Laboratory data

YB66 (polycrystal, 200 g load) | experimental | Vickers hardness 3860 kgf/mm²